Reported measurements

In the laboratory, GdF3 (film, at 248 nm, depends on deposition conditions) shows a refractive index of 1.63.
In the laboratory, PbCl2 (Pnma, at 589 nm, C23, greatest principal value) shows a refractive index of 2.26.
According to lab measurements, (CaO)3(Al2O3)(CaCl2)(H2O)10 (at 589 nm, β, along c) has a refractive index of 1.535.
According to lab measurements, H2O (at 589 nm, ice, 273 to 293 K) has a refractive index of 1.309.
According to lab measurements, NaBF4 (Cmcm, at 589 nm, orthorhombic, middle principal value) has a refractive index of 1.3012.
According to lab measurements, TiO2 (P42/mnm, at 589 nm, rutile, average over directions) has a refractive index of 2.75.
In the laboratory, KIO4 (least principal value) shows a refractive index of 1.621.
According to lab measurements, CdTe (polycrystal, at 4000 nm, 298 K) has a refractive index of 2.6971.